Some typical values of the band gap are 0 eV for Co2Sc and 0 eV for ScSi.